Measured properties

| compound | Curie-Weiss temperature [K], lab-measured |
|---|---|
| YbFe4Sb12 (filled skutterudite) | 40 |
| GeNi2O4 (spinel) | -15 |
| PbTe (film, defect-related magnetism, sample-dependent, laser-deposited film) | 174 |
| Nd2(SO4)3 | -42 |
| FeF2 | -117 |
| Mn0.33NbS2 (P6322) | 33 |
| Tb0.4Gd0.6Al2 | 142 |
| Eu0.35Nd0.65O0.35N0.65 (Fm-3m, NaCl type) | 26 |